Experimental results

PbO (red tetragonal, 298 K) was studied experimentally, and its formation enthalpy equals -219.4 kJ/mol.

CoI2 (298 K) was studied experimentally, and its formation enthalpy equals -89 kJ/mol.

Sb2(SO4)3 (298 K) was studied experimentally, and its formation enthalpy equals -2402 kJ/mol.

Na4P2O7 (298.15 K) was studied experimentally, and its formation enthalpy equals -3182 kJ/mol.

Zr2Si (298 K) was studied experimentally, and its formation enthalpy equals -208.36 kJ/mol.

As measured, P4O10 (relative to white P, 298 K) is found to have a formation enthalpy of -2984 kJ/mol.

NiO (bunsenite, 298 K) was studied experimentally, and its formation enthalpy equals -240.6 kJ/mol.

FeSi2 (298 K) was studied experimentally, and its formation enthalpy equals -91.8 kJ/mol.